As measured, GaAs ((110) face, n-type, cleaved in situ, with Mn) is found to have a Schottky barrier for electrons of 0.72 eV.
As measured, GaAs (with Au, 300 K) is found to have a Schottky barrier for electrons of 0.86 eV.
As measured, Si ((100) face, n-type, with RhSi) is found to have a Schottky barrier for electrons of 0.69 eV.
As measured, GaAs (n-type, with Hf, 300 K) is found to have a Schottky barrier for electrons of 0.72 eV.
As measured, GaAs (n-type, NH4OH:H2O cleaned, as-deposited contact, with Cr) is found to have a Schottky barrier for electrons of 0.73 eV.
SiC (P63mc, 4H, n-type, with Ni, 723 K) was studied experimentally, and its Schottky barrier for electrons equals 1.1 eV.
As measured, Si (n-type, approximate typical value, thin silicide layer forms at interface, with Pt) is found to have a Schottky barrier for electrons of 0.85 eV.
As measured, Ga2O3 (film, with Ni) is found to have a Schottky barrier for electrons of 1.1 eV.
As measured, SiC (4H, n-type epilayer, approximate value, with Ni) is found to have a Schottky barrier for electrons of 1.6 eV.
Al0.21Ga0.79N (n-type, with Ni) was studied experimentally, and its Schottky barrier for electrons equals 0.71 eV.
As measured, GaAs (transferred CVD graphene contact, zero bias, with C) is found to have a Schottky barrier for electrons of 0.79 eV.
As measured, GaP ((-1-1-1) face, n-type, chemically etched, heated to 120 C in vacuum before metallisation, with Al, 300 K) is found to have a Schottky barrier for electrons of 1.1 eV.
Si (n-type, after 300 C heat treatment, with Al) was studied experimentally, and its Schottky barrier for electrons equals 0.7 eV.
Si (before irradiation, ideality factor 1.44, with Au) was studied experimentally, and its Schottky barrier for electrons equals 0.68 eV.
As measured, SiC (hexagonal, as-grown epitaxial monolayer graphene contact on buffer layer, with C) is found to have a Schottky barrier for electrons of 0.36 eV.
SiC (n-type, highest reported value, with Au, 300 K) was studied experimentally, and its Schottky barrier for electrons equals 1.4 eV.
GaAs (n-type, amorphous alloy contact, annealed 350 C 2 h, with Ir58Ta42) was studied experimentally, and its Schottky barrier for electrons equals 0.71 eV.
As measured, Si ((111) face, clean cleaved surface, with Ni) is found to have a Schottky barrier for electrons of 0.74 eV.
As measured, SiC (P63mc, 6H, n-type, with Pt, 300 K) is found to have a Schottky barrier for electrons of 1.1 eV.
As measured, ZnO (MSM photodetector contact, with Ni) is found to have a Schottky barrier for electrons of 0.61 eV.
GaAs ((110) face, n-type, UHV-cleaved, as deposited, with Au, 298 K) was studied experimentally, and its Schottky barrier for electrons equals 0.92 eV.
GaAs (n-type, after 800 C 10 s anneal, with NbN) was studied experimentally, and its Schottky barrier for electrons equals 0.73 eV.
As measured, InP ((100) face, n-type, chemically etched surface, with Al, 300 K) is found to have a Schottky barrier for electrons of 0.53 eV.
PbO (with Pb, 300 K) was studied experimentally, and its Schottky barrier for electrons equals 0.95 eV.